| formula | density [g/cm³], measured |
|---|---|
| AlAsO4 (trigonal, 773 K) | 3.3 |
| Pd (film, electroplated, 99.99+% pure) | 12 |
| PbS (galena) | 7.4 |
| NiTeSe (P-3m1, kitkaite, natural mineral) | 7.2 |
| MoO2 | 6.5 |
| NiSO4(H2O)7 (orthorhombic) | 2 |
| K2TiF6 (trigonal, 288 K) | 3 |
| Th3P4 (given as specific gravity) | 8.6 |
| Ag7GeS5I (cubic, 298 K) | 6 |
| Dy0.33TaO3 (perovskite, from unit-cell volume) | 8.3 |
| TiN (fcc) | 5.4 |
| SiO2 (β-tridymite (hexagonal), form stable at 117-163 C) | 2.2 |
| Na0.52WO3 (cubic, X-ray density) | 7.2 |
| MnS (Fm-3m, halite type) | 4.1 |
| CoAs3 (Im-3, skutterudite, from specific gravity) | 6.5 |
| Y2(SiO4)(CO3) (iimoriite) | 4.5 |
| Ru (hexagonal close packed) | 12 |
| Pb2Cu(CrO4)(PO4)(OH) (vauquelinite) | 6 |
| Ni (Fm-3m, fcc, about 99.8% pure, vacuum-melted, 293 K) | 8.9 |
| Na2Ge2Se5 (orthorhombic, first modification) | 4.1 |
| AuSb2 (Pa-3, aurostibite, pyrite type, synthetic material) | 10 |
| CaMnMg2(H2O)8Fe2(OH)2(PO4)4 (P2/c, jahnsite) | 2.7 |
| NaHSi2O5(H2O) (Fdd2, grumantite) | 2.2 |
| Zn2SiO4 (Imma, beta (modified spinel)) | 5.3 |